Measured properties

Q: What Young's modulus has been measured for BaSO4 (barite, along a)?
A: 60.8 GPa.